Laboratory data

NaNH4SeO4(H2O)2 (II, Na(I)-O9, for Na-O, 148 K) | lab-measured | bond length 2.4 Å
N2H5Br (solid, for N-N) | lab-measured | bond length 1.45 Å
Pb3O4 (tetragonal, Pb(IV)-O, mean in octahedron, for Pb-O) | lab-measured | bond length 2.14 Å
Rh (for Rh-Rh) | lab-measured | bond length 2.7 Å
Cr (α, for Cr-Cr, 293 K) | lab-measured | bond length 2.498 Å
MgHPO3(H2O)6 (R3, longer of two Mg-O distances, for Mg-O) | lab-measured | bond length 2.102 Å
Fe2O3 (for Fe-O) | lab-measured | bond length 2.03 Å
KBrO3 (R3m, KBrO3 type, for Br-O) | lab-measured | bond length 1.68 Å